[experimental] Eu2TeO6 (hexagonal): unit cell = a = 10.63 Å, c = 10.06 Å
[experimental] Nb1.06S2 (R3m, 3R): unit cell = a = 3.33 Å, c = 17.91 Å
[experimental] Nb3Sn (powder, pulverized single crystal, annealed at 870 K, 294 K): unit cell = a = 5.29 Å
[experimental] ReS1.2Se0.8 (triclinic cell): unit cell = a = 6.56 Å, b = 6.49 Å, c = 6.54 Å
[experimental] Ni0.8Co1.2SiO4 (powder, olivine): unit cell = a = 4.76 Å, b = 10.24 Å, c = 5.97 Å
[experimental] In2Mo15Se19 (rhombohedral): unit cell = a = 9.69 Å, c = 58.1 Å
[experimental] HgPr (Pm-3m, CsCl type, 298 K): unit cell = a = 3.8 Å
[experimental] Sr3ZnNb2O9 (ceramic, hexagonal perovskite, 298 K): unit cell = a = 5.66 Å, c = 6.93 Å